Values from experiment

When PrOBr is measured, the unit cell is a = 4.071 Å, c = 7.487 Å.

When Li(VO)(PO4)(H2O)0.5 is measured, the unit cell is a = 7.465 Å, b = 9.417 Å, c = 6.076 Å.

Researchers measured FeAl (Pm-3m, B2, κ2 phase in aluminium bronze) and found that its unit cell is a = 2.9 Å.

Researchers measured CsI4 and found that its unit cell is a = 11.19 Å, b = 9 Å, c = 10.23 Å.

When Tc (P63/mmc, hcp) is measured, the unit cell is a = 2.743 Å, c = 4.4 Å.

Researchers measured Ca4Al2(OH)14(H2O)12 (α2) and found that its unit cell is a = 5.77 Å, c = 21.37 Å.

Researchers measured Mg3As2 (Mn2O3 type) and found that its unit cell is a = 12.33 Å.

Researchers measured RhSb3 and found that its unit cell is a = 9.229 Å.

When Ag1.2Sn0.9Sb3S6 (orthorhombic) is measured, the unit cell is a = 12.89 Å, b = 19.15 Å, c = 4.22 Å.

When CaPo (Fm-3m, NaCl type, 298 K) is measured, the unit cell is a = 6.514 Å.

When Y2Fe14B (P42/mnm, 298 K) is measured, the unit cell is a = 8.751 Å.

Researchers measured Cu2CdSiSe4 (orthorhombic, low-temperature modification) and found that its unit cell is c = 6.564 Å.

When Ga0.5In1.5Se3 (γ1, hexagonal) is measured, the unit cell is a = 7.043 Å, c = 19.13 Å.

Researchers measured Dy2Fe17N2.8 (P63/mmc, Th2Ni17 type) and found that its unit cell is a = 8.64 Å, c = 8.45 Å.

When Cu2HgGeTe4 (tetragonal) is measured, the unit cell is a = 6.129 Å.

When LuSi1.66 (P6/mmm, AlB2 type) is measured, the unit cell is a = 3.745 Å, c = 4.042 Å.